## La1.85Sr0.15CuO4 (onset)
Measured results
superconducting temperature: 37 K